Researchers measured CdS (film, evaporated film, Hall) and found that its electron mobility is 2 cm²/(V s). Researchers measured GaAs (2.8e+07 carriers per cm³, semi-insulating, LEC-grown wafer, Hall) and found that its electron mobility is 7000 cm²/(V s). Researchers measured AlSb (F-43m, zincblende, 300 K) and found that its electron mobility is 200 cm²/(V s). Researchers measured InP (F-43m, zincblende, undoped, 300 K) and found that its electron mobility is 5000 cm²/(V s). When InAs (highest experimental value, Hall, 77 K) is measured, the electron mobility is 120000 cm²/(V s). Researchers measured GaAs (film, 1e+14 carriers per cm³, undoped, OMVPE grown, Hall, 300 K) and found that its electron mobility is 5690 cm²/(V s). Researchers measured GaAs (2e+18 carriers per cm³, n-type, Czochralski grown, 300 K) and found that its electron mobility is 3300 cm²/(V s). Researchers measured Bi1.04Cu1.05Se0.99I0.01O (2.6e+18 carriers per cm³, n-type at this temperature, mixed conduction, Hall, 773 K) and found that its electron mobility is 16.7 cm²/(V s).